Values from experiment

Experiment gives RbIO2F2 (298 K) a formation enthalpy of -875 kJ/mol.
Experiments find that KAlO2 (298 K) has a formation enthalpy of -1140 kJ/mol.
Experiment gives BaTe a formation enthalpy of -270 kJ/mol.
Experiment gives MoCl4 (298 K) a formation enthalpy of -477 kJ/mol.
Experiments find that LaNi2Cu3 (P6/mmm, CaCu5 type, 298 K) has a formation enthalpy of -108 kJ/mol.
Experiments find that GaS (298 K) has a formation enthalpy of -209 kJ/mol.
Experiments find that Zn3As2 (298 K) has a formation enthalpy of -134 kJ/mol.
Experiment gives NaHSO4(H2O) (Cc, matteuccite, 298 K) a formation enthalpy of -1420 kJ/mol.
Experiment gives Co(NH3)5BrCl2 a formation enthalpy of -987 kJ/mol.
Experiments find that AgI has a formation enthalpy of -63 kJ/mol.
Experiment gives GaCl3NH3 (298 K) a formation enthalpy of -715 kJ/mol.
Experiments find that Ag7TlS4 (298 K) has a formation enthalpy of -192 kJ/mol.
Experiments find that PbSO4 (orthorhombic) has a formation enthalpy of -920 kJ/mol.
Experiments find that MoO2 (monoclinic, 298 K) has a formation enthalpy of -587 kJ/mol.
Experiment gives FeS (iron-rich pyrrhotite, α, 298 K) a formation enthalpy of -100 kJ/mol.
Experiments find that NpO2(OH)2 (298.15 K) has a formation enthalpy of -1380 kJ/mol.
Experiments find that WO3 (298 K) has a formation enthalpy of -848 kJ/mol.
Experiment gives SnO2 a formation enthalpy of -570 kJ/mol.
Experiments find that AgSnSe2 (298 K) has a formation enthalpy of -145 kJ/mol.
Experiments find that NaI (cubic, 298 K) has a formation enthalpy of -288 kJ/mol.
Experiments find that WC (simple hexagonal, 298 K) has a formation enthalpy of -38 kJ/mol.
Experiment gives Nd2O3 (A-type hexagonal, 298 K) a formation enthalpy of -1810 kJ/mol.
Experiment gives LaF3 a formation enthalpy of -1760 kJ/mol.
Experiment gives LaBr3 a formation enthalpy of -907 kJ/mol.
Experiments find that PbCl2 (298 K) has a formation enthalpy of -361 kJ/mol.
Experiment gives NaHSO4(H2O) (monoclinic, 298 K) a formation enthalpy of -1420 kJ/mol.
Experiments find that I2Cl6 (triclinic) has a formation enthalpy of -178 kJ/mol.
Experiments find that Fe4N (cubic, 298 K) has a formation enthalpy of -11 kJ/mol.
Experiments find that NH4F (solid, 298 K) has a formation enthalpy of -464 kJ/mol.
Experiment gives SrH2 (298 K) a formation enthalpy of -180 kJ/mol.
Experiments find that LiF (cubic, 298 K) has a formation enthalpy of -615 kJ/mol.
Experiments find that Mg2SiO4 (Pnma, olivine, 298.15 K) has a formation enthalpy of -2170 kJ/mol.